Laboratory data

composition, source, core-level binding energy [eV]
"Dy2O3 (4s, for Dy)", lab-measured, 416
"MgO (film, 1s, thin layer, C 1s at 284.6 eV, for O)", lab-measured, 530.9
"Cu (2p3/2, for Cu)", lab-measured, 932.6
"Mg0.23Zn0.77O (P63mc, film, wurtzite, 1s, metal-oxygen component of two-Gaussian fit, for O)", lab-measured, 530
"VP (P63/mmc, NiAs type, 2p3/2, for P)", lab-measured, 129.1
"Eu2O3 (O 1s, average of database entries, for O)", lab-measured, 530.8
"PtO (4f7/2, for Pt)", lab-measured, 73.3
"Co3O4 (O 1s, average of database entries, for O)", lab-measured, 530
"KNCSe (3p1/2, for Se)", lab-measured, 165.1
"I (3d3/2, C 1s at 284.5 eV, for I)", lab-measured, 630.8
"K3Cr(NO)(CN)5 (1s, nitrosyl nitrogen, for N)", lab-measured, 400.7
"Al (Al 2s, for Al)", lab-measured, 117.7
"K8CeMo12O42 (3d5/2, C 1s = 285 eV, for Mo)", lab-measured, 232.8
"NaI (4s, for I)", lab-measured, 188.7
"MgO (film, 1s, at interface with NiFe, for O, 298 K)", lab-measured, 531.2
"Na2IrCl6(H2O)6 (1s, for Na)", lab-measured, 1071.9
"C3N4 (powder, graphitic, C 1s, sp2 C bonded to N, contamination C 1s at 284.6 eV, for C)", lab-measured, 287.4
"Cu1.75S (film, orthorhombic anilite, 2p3/2, for S)", lab-measured, 161.8
"LiI (3d3/2, for I)", lab-measured, 631.6
"BN (1s, C 1s at 284.6 eV, for B)", lab-measured, 190.38
"Hf (3s1/2, for Hf)", lab-measured, 2601
"Ag (4p3/2, for Ag)", lab-measured, 57.5
"Mn (2p3/2, for Mn)", lab-measured, 638.8
"Yb (5s, for Yb)", lab-measured, 52
"Cu (calibration line, core level not named, for Cu)", lab-measured, 932.7
"NiO (Ni 2p main peak, for Ni)", lab-measured, 854.6
"Si (2p, substrate under ~10 nm organosilane film, for Si)", lab-measured, 99.2
"Cs7O (4p3/2, for Cs)", lab-measured, 161.3
"SiO2 (amorphous, film, O 1s, water-washed surface, referenced to C 1s at 284.6 eV, for O)", lab-measured, 532.2
"AgO (Ag 3d5/2, for Ag)", lab-measured, 367.4
"Ge (3d, relative to valence band top, for Ge)", lab-measured, 29
"LiNi0.45Co0.15Mn0.4O2 (R-3m, 2p3/2, Ni3+ component, for Ni)", lab-measured, 854.9